Measurements on Li3NiMnCoO6 (R-3m, powder, α-NaFeO2 type) yield a unit cell of a = 2.863 Å, c = 14.253 Å.
By experiment, one obtains for Al2SiO5 (sillimanite, rounded value) a unit cell of c = 5.8 Å.
By experiment, one obtains for TiO (Fm-3m, NaCl type, stoichiometric, about 16% vacant lattice sites) a unit cell of a = 4.162 Å.
By experiment, one obtains for MgAl2Si4O12 (P6/mcc) a unit cell of a = 10.12 Å, c = 14.36 Å.